Reported measurements

La3Nb0.5Ga5.5O14 (P321, langasite type, 298 K) | measured | piezoelectric coefficient d11 7.4 pC/N